- Na: bulk modulus (measured) 6.42 GPa
- RbI (from single-crystal elastic constants, 300 K): bulk modulus (measured) 11 GPa
- TiB2 (adiabatic, 298 K): bulk modulus (measured) 251 GPa
- K6.8Si46 (298 K): bulk modulus (measured) 86 GPa
- KCl (adiabatic, from single-crystal elastic constants, 298 K): bulk modulus (measured) 18.2 GPa
- SrF2: bulk modulus (measured) 67 GPa
- Xe (solid, temperature above 0 K): bulk modulus (measured) 3.6 GPa
- S (amorphous, glassy, 273 K): bulk modulus (measured) 7.9 GPa
- SiC (R3m, 15R): bulk modulus (measured) 224 GPa
- Fe3O4 (Fd-3m, magnetite, isothermal, K' = 4): bulk modulus (measured) 186 GPa
- Sn (polycrystal, 293 K): bulk modulus (measured) 58 GPa
- Al2O3 (adiabatic): bulk modulus (measured) 251.2 GPa
- SrTiO3 (perovskite, isothermal): bulk modulus (measured) 178.7 GPa
- Ti3SiC2 (P63/mmc): bulk modulus (measured) 190 GPa
- Na (isothermal, 160 K): bulk modulus (measured) 6.92 GPa
- NaCl (adiabatic): bulk modulus (measured) 24.9 GPa
- BN (polycrystal, cubic, 298 K): bulk modulus (measured) 401 GPa
- Fe (cubic, 298 K): bulk modulus (measured) 166.93 GPa
- Sr8(CrO4)2Al12O24 (sodalite type): bulk modulus (measured) 78 GPa
- CaO (lime, adiabatic, 298 K): bulk modulus (measured) 114.7 GPa
- TiO2 (P42/mnm, rutile, isothermal, pressure derivative assumed 4): bulk modulus (measured) 203 GPa
- NaCl (adiabatic, 750 K): bulk modulus (measured) 19.8 GPa
- Mg1.86Fe0.14SiO4 (polycrystal, olivine, adiabatic): bulk modulus (measured) 129.4 GPa
- V (bcc): bulk modulus (measured) 162 GPa